## Cu2(OH)3Cl (botallackite type)
Measured results
unit cell: a = 5.64 Å

## Hf2AlC (P63/mmc)
Measured results
unit cell: a = 3.28 Å, c = 14.36 Å

## AgVO3 (β)
Measured results
unit cell: a = 18.106 Å, b = 3.579 Å, c = 8.043 Å

## AuCuZn2 (Fm-3m, β″, Heusler (Cu2MnAl type), alloy 25.22 Au, 24.72 Cu, 50.06 at.% Zn)
Measured results
unit cell: a = 6.127 Å

## CaSO4(H2O)0.5 (bassanite, monoclinic I-centred)
Measured results
unit cell: c = 12.6 Å

## MgO (cubic)
Measured results
unit cell: a = 4.2 Å

## (NH3OH)6P6O18(H2O)4
Measured results
unit cell: a = 10.365 Å, b = 9.278 Å, c = 7.28 Å

## Ga20Ni11U4 (Ga21Ni10Ho4 type variant)
Measured results
unit cell: a = 20.734 Å, b = 4.119 Å, c = 15.338 Å

## MgLa (CsCl type)
Measured results
unit cell: a = 3.973 Å

## TiS2 (P-3m1, CdI2 type)
Measured results
unit cell: a = 3.39 Å

## Mg2Ni (P6222, hexagonal)
Measured results
unit cell: a = 5.19 Å, c = 13.22 Å

## HfRe2 (P63/mmc, C14)
Measured results
unit cell: a = 5.239 Å, c = 8.584 Å

## Ba6Mg23 (Fm-3m, Th6Mn23 type)
Measured results
unit cell: a = 15.21 Å

## Mn1.02CoGe0.98 (P63/mmc, powder, Ni2In type, 298 K)
Measured results
unit cell: a = 4.092 Å, c = 5.319 Å

## Al2SiO5 (orthorhombic)
Measured results
unit cell: a = 7.415 Å, b = 7.615 Å

## Y10Co7Ga3 (Y10Co7Ga3 type)
Measured results
unit cell: a = 23.558 Å, b = 3.924 Å, c = 9.61 Å